In the laboratory, Ir (atomisation enthalpy at 298 K, from standard state, 298 K) shows a cohesive energy of 669 kJ/mol.

In the laboratory, Tc (atomization enthalpy at 298 K, not 0 K, 298 K) shows a cohesive energy of 678 kJ/mol.